Measured properties

| formula | breakdown field [MV/cm], measured |
|---|---|
| HfO2 (film, reactively sputtered, 12 nm thick, polysilicon electrode, annealed 800 C O2) | 7.8 |
| KI (at 1060 nm, optical breakdown, 30 ps Nd:YAG laser pulses) | 5.87 |
| Mg2SiO4 (ceramic, forsterite) | 0.098 |
| Mg2Al4Si5O18 (ceramic, cordierite) | 0.079 |